Reported measurements

When Cu ((111) face, fcc, for C6H6) is measured, the heat of adsorption is 0.71 eV.
Researchers measured NiO ((100) face, desorption energy, for NO) and found that its heat of adsorption is 0.52 eV.